| compound | reflectance [%], experimental |
|---|---|
| Cr (film, at 650 nm) | 64.1 |
| CoS2 (Pa-3, at 640 nm, cattierite, natural mineral, minor Ni and Fe) | 41.1 |